Researchers measured Cu2Te (optical) and found that its optical gap is 1.04 eV.